Measured properties

Fe2SiO4 (Pnma, fayalite, canted on M1 site, collinear on M2 site) | measured | magnetic order antiferromagnetic
Zr0.9Hf0.1Zn2 (cubic Laves phase (MgCu2 type), 4.2 K) | measured | magnetic order ferromagnetic
La0.67Sr0.33Mn0.95Sn0.05O3 (film) | measured | magnetic order ferromagnetic
Fe0.69Ga1.37O3 (amorphous, film, 4.2 K) | measured | magnetic order ferromagnetic
GdGa2 (P6/mmm, AlB2 type) | measured | magnetic order antiferromagnetic
TbIr2Si2 (P4/nmm, CaBe2Ge2 type) | measured | magnetic order antiferromagnetic
La2CuO4 (orthorhombic, undoped, stoichiometric) | measured | magnetic order antiferromagnetic
BiFeO3 (incommensurate long-wavelength spiral) | measured | magnetic order antiferromagnetic